Experimental results

- Au (highest-purity specimen, 300 K): thermal conductivity (experimental) 315 W/(m K)
- Mg (hcp): thermal conductivity (experimental) 155.5 W/(m K)
- SiO2 (amorphous, silica glass, 298 K): thermal conductivity (experimental) 1.38 W/(m K)
- H2O (ice, freshwater ice, close to 0 °C, approximate, 273 K): thermal conductivity (experimental) 2.22 W/(m K)
- Se (amorphous, 300 K): thermal conductivity (experimental) 0.53 W/(m K)
- Ca5(PO4)3F (undoped): thermal conductivity (experimental) 2 W/(m K)
- MgO (0% porosity, 673 K): thermal conductivity (experimental) 15.9 W/(m K)
- W (polycrystal, forged or extruded, 298 K): thermal conductivity (experimental) 166 W/(m K)
- Al (600 K): thermal conductivity (experimental) 230 W/(m K)
- U (α, 573 K): thermal conductivity (experimental) 33.9 W/(m K)
- UO2.02 (7.3% porosity, 670 K): thermal conductivity (experimental) 4.05 W/(m K)
- C (Fd-3m, diamond, type 2A, 298 K): thermal conductivity (experimental) 2300 W/(m K)
- Cu (commercial high-conductivity copper): thermal conductivity (experimental) 385 W/(m K)
- Al2O3 (ceramic, 99.9% Al2O3, 673 K): thermal conductivity (experimental) 13.4 W/(m K)
- ZrO2 (373 K): thermal conductivity (experimental) 1.9 W/(m K)
- TaBe12 (1033 K): thermal conductivity (experimental) 30.6 W/(m K)
- C (Fd-3m, diamond, best type IIa natural diamond, 1200 K): thermal conductivity (experimental) 450 W/(m K)
- Bi2Te3 (p-type, conductivity 400 S/cm, 298 K): thermal conductivity (experimental) 2.1 W/(m K)
- CaF2 (353 K): thermal conductivity (experimental) 7.95 W/(m K)
- C (graphite, pyrolytic graphite, perpendicular to layers, along c, 1000 K): thermal conductivity (experimental) 2 W/(m K)
- NaCl (77 K): thermal conductivity (experimental) 27 W/(m K)
- Y2O3 (Ia-3, bixbyite, 100 K): thermal conductivity (experimental) 40 W/(m K)
- Si (amorphous, film): thermal conductivity (experimental) 1.44 W/(m K)
- NaCl (polycrystal, rock salt, natural rock salt pressed at 8000 atm, 273 K): thermal conductivity (experimental) 6.3 W/(m K)